compound & method & unit cell \\
\hline
FeWO4 (MgWO4 type) & experiment & a = 4.71 Å, b = 5.69 Å, c = 4.95 Å \\
Yb2Pd3Ge5 (powder, U2Co3Si5 type, 298 K) & experiment & a = 10.263 Å, b = 12.058 Å, c = 5.983 Å \\
In2O3 (bcc) & experiment & a = 10.118 Å \\
YCr0.5Re0.5B4 (298 K) & experiment & a = 5.949 Å, b = 11.499 Å, c = 3.532 Å \\
Rb2GeF6 (J1_13 type) & experiment & a = 5.83 Å, c = 4.8 Å \\
Al2(PO4)(VO4)(H2O)6 (metaschoderite) & experiment & a = 11.4 Å, b = 14.9 Å, c = 9.2 Å \\
TmZn & experiment & a = 3.51 Å \\
GeO2 (argutite (tetragonal)) & experiment & a = 4.395 Å, c = 2.852 Å \\
SiO2 (P213, β-cristobalite) & experiment & a = 7.16 Å \\
Yb2Se3 (powder, pseudo-cubic subcell) & experiment & a = 5.66 Å \\
CuBr (P63mc, β (wurtzite), high-temperature phase, stable 391-470 C) & experiment & a = 4.06 Å, c = 6.66 Å \\
Te (A8, 293 K) & experiment & a = 4.445 Å, c = 5.912 Å \\